Reported measurements

| formula | extinction coefficient, measured |
|---|---|
| Ge (at 365 nm) | 2.58 |
| Ti (at 632.8 nm, measured in electrolyte) | 3.62 |